| composition | refractive index, experimental |
|---|---|
| InAs (at 589 nm) | 3.89 |
| BaF2 (Fm-3m, at 589 nm, frankdicksonite) | 1.472 |
| CdTe | 2.74 |
| Sm2Si2O7 (at 589 nm, least principal value) | 1.765 |
| CaAl2Si2O8 (at 589 nm, anorthite, natural crystal, 97.6 mol% anorthite, greatest principal value) | 1.588 |
| Al23O27N5 (ceramic, at 589 nm, ALON, cubic, 293 K) | 1.793 |
| LiNbO3 (at 454.5 nm, Li-rich, Li/Nb = 0.996, vapour transport equilibrated, in the basal plane, 298 K) | 2.3751 |
| SiO2 (at 589 nm, quartz, birefringent crystal, 293 K) | 1.544 |
| Na16(Si4O6(OH)5)2(Si8O15(OH)6)(OH)10(H2O)28 (C2, at 589 nm, revdite, natural, Khibiny, middle principal value) | 1.478 |
| NaH (at 589 nm, 298 K) | 1.47 |
| MgSiF6(H2O)6 (at 589 nm, trigonal) | 1.3439 |
| Ca(UO2)2(PO4)2(H2O)10 (at 589 nm, autunite, greatest principal value) | 1.577 |